Rb4Pb(PSe4)2
Band gap: 2.22 eV

PbSnS3
Band gap: 1.05 eV